Values from experiment

- GaSb (direct): pressure slope of the gap (lab-measured) 147 meV/GPa
- GaAs (direct gap at Gamma, photoluminescence and PL excitation): pressure slope of the gap (lab-measured) 107.3 meV/GPa